When Cu (film, at 25.83 nm) is measured, the extinction coefficient is 0.14.
Researchers measured GaAs (at 600 nm) and found that its extinction coefficient is 0.23.
When Ag (at 1550 nm) is measured, the extinction coefficient is 9.3.
Researchers measured PbS (Fm-3m, at 589 nm, galena) and found that its extinction coefficient is 1.7.
Researchers measured Ag (at 123.98 nm, 298 K) and found that its extinction coefficient is 0.56.
When InP (at 488 nm, 298 K) is measured, the extinction coefficient is 0.53.
When Al (film, at 2500 nm, indicative, varies with preparation) is measured, the extinction coefficient is 20.
Researchers measured PbS (at 124 nm) and found that its extinction coefficient is 1.1.
Researchers measured Cr (at 632.8 nm, bulk) and found that its extinction coefficient is 4.4.
When Al (at 488 nm) is measured, the extinction coefficient is 5.8.
Researchers measured ZnS (film, at 500 nm) and found that its extinction coefficient is 0.00027.
When H2O (at 25000 nm, ice) is measured, the extinction coefficient is 0.022.
Researchers measured Ba (at 633 nm) and found that its extinction coefficient is 2.5.
When AlSb (at 31300 nm, 300 K) is measured, the extinction coefficient is 12.
When TiN0.4C0.6 (at 400 nm) is measured, the extinction coefficient is 2.
Researchers measured Al (film, at 380 nm, vacuum-evaporated, 1961 high-purity film) and found that its extinction coefficient is 4.2.